| compound | unit cell, measured |
|---|---|
| Ca2Be4(PO4)3(OH)3(H2O)5 (uralolite) | a = 6.55 Å, b = 16.005 Å, c = 15.969 Å |
| YAl3 (R-3m, BaPb3 type) | a = 6.204 Å, c = 21.184 Å |
| NaClO3 (powder, 305 K) | a = 6.578 Å |
| UInPd (P-62m, Fe2P type) | c = 4.096 Å |